Reported measurements

Zr2NiH3 (from hydrogen jump rate, for H) by measurement -> activation energy of diffusion 0.27 eV
Zn (hcp, for Zn) by measurement -> activation energy of diffusion 0.891 eV
NaCl (for Tl, 716 to 893 K) by measurement -> activation energy of diffusion 1.8 eV